{"formula": "Fe78Si9B13 (amorphous, 25 um thick)", "source": "lab-measured", "Curie temperature [K]": 688}
{"formula": "GdCl3", "source": "lab-measured", "Curie temperature [K]": 2.22}
{"formula": "SmFe4Co6SiC0.5 (I41/amd, polycrystal, BaCd11 type)", "source": "lab-measured", "Curie temperature [K]": 624}
{"formula": "La0.7Ca0.3Mn0.98Cu0.02O3", "source": "lab-measured", "Curie temperature [K]": 230}
{"formula": "FePt3 (Fm-3m, disordered fcc, disordered by cold working)", "source": "lab-measured", "Curie temperature [K]": 425}
{"formula": "Dy3Al2", "source": "lab-measured", "Curie temperature [K]": 100}
{"formula": "Pr3Tl (Pm-3m, Cu3Au type, from bulk properties)", "source": "lab-measured", "Curie temperature [K]": 11.3}
{"formula": "YFe10.8Re1.2 (I4/mmm, ThMn12 type)", "source": "lab-measured", "Curie temperature [K]": 460}